Experimental results

Researchers measured Be2(OH)BO3 (Pbca, hambergite) and found that its density is 2.35 g/cm³.

When Cu2Fe(CN)6 (cubic, 298 K) is measured, the density is 2.2 g/cm³.

Researchers measured MnSiO3 (rhodonite, natural mineral, may contain Ca) and found that its density is 3.67 g/cm³.

Researchers measured Mg3Si4O10(OH)2 (talc, natural, 298 K) and found that its density is 2.804 g/cm³.

When Na2S2O6(H2O)2 (orthorhombic) is measured, the density is 2.19 g/cm³.

When Cu2Se (303 K) is measured, the density is 6.75 g/cm³.

When CaSO4(H2O)2 (gypsum, approximate specific gravity) is measured, the density is 2.3 g/cm³.

Researchers measured Pt0.947W0.053 and found that its density is 21.4 g/cm³.

When Al2S3 (γ) is measured, the density is 2.36 g/cm³.

When Ta11Ge4Te22 (orthorhombic, calculated from X-ray cell) is measured, the density is 8.83 g/cm³.

Researchers measured Al2O3 (ceramic, translucent alumina, commercial grade) and found that its density is 3.99 g/cm³.

Researchers measured NaOCN (293 K) and found that its density is 1.893 g/cm³.

Researchers measured HgS (cinnabar, artificial, 298 K) and found that its density is 8.176 g/cm³.

Researchers measured NbN and found that its density is 8 g/cm³.

When Zr5Ge3 (P63/mcm, Mn5Si3 type) is measured, the density is 7.29 g/cm³.

When Ca3As2 (298 K) is measured, the density is 3.031 g/cm³.

Researchers measured Ba(Eu0.5Nb0.5)O3 (perovskite-type) and found that its density is 6.639 g/cm³.

When Pt (polycrystal, annealed) is measured, the density is 21.5 g/cm³.

When GaAs (F-43m, zincblende, solid at the melting point, 1511 K) is measured, the density is 5.16 g/cm³.

Researchers measured Pb(H2O)10Zn12(OH)20(H2O)(SO4)3 (haywoodite, directly measured) and found that its density is 3.27 g/cm³.

Researchers measured Cu (oxygen-free grade, 298 K) and found that its density is 8.94 g/cm³.

Researchers measured Mg2SiO4 (olivine) and found that its density is 3.2 g/cm³.

When CoCl2 (given as specific gravity) is measured, the density is 3.348 g/cm³.

Researchers measured NaBr(H2O)2 (monoclinic) and found that its density is 2.18 g/cm³.

Researchers measured Bi0.95Tb0.05FeO3 (ceramic, rhombohedral perovskite, X-ray density, nominal composition) and found that its density is 8.35 g/cm³.

When Co3S4 (linnaeite, natural mineral) is measured, the density is 4.6 g/cm³.

Researchers measured CaF2 (Fm-3m, fluorite, printed as specific gravity) and found that its density is 3.18 g/cm³.

Researchers measured CsFe(SO4)2(H2O)12 (alum) and found that its density is 2.061 g/cm³.

When BaF2 (Fm-3m, fluorite) is measured, the density is 4.89 g/cm³.

When Ta2Sn2O7 (Fd-3m, sukulaite, synthetic) is measured, the density is 8.33 g/cm³.

When Ca2V2O7(H2O)2.5 is measured, the density is 2.45 g/cm³.

When USi3 (β) is measured, the density is 8.15 g/cm³.